PdSn has a band gap of 0 eV. It is a metal. The band gap of calcium stannate (CaSnO₃) is approximately 4.4 eV. K₂Ag₂SnSe₄ is a semiconductor whose band gap is around 1.8 eV. AuSn is metallic, so its band gap is 0 eV.